Experimental results

| compound | superconducting temperature [K], experimental |
|---|---|
| AgMo4S5 | 8.9 |
| CeCu2Si2 (strongly sample dependent) | 0.6 |
| Nb3Al | 18.6 |
| Pu0.9U0.1CoGa5 | 8.4 |
| Bi2Sr2CaCu2O8 (film, Bi-2212, annealed 870 C 3 h in air, quenched from 650 C; transition width 9.4 K) | 85 |
| Al (film) | 1.11 |
| TlCa2Ba2Cu3O9 (film, c-axis oriented, annealed film) | 110 |
| CePt3Si | 0.45 |
| W (amorphous, film, evaporated onto cooled substrate) | 3.5 |
| (Mo0.6Ru0.4)68Si32 (amorphous) | 2.8 |
| Ba2Ti2Fe2As4O (approximate) | 20 |
| Ga (film, β, fine-grained film deposited in oxygen, tentative phase assignment) | 6.4 |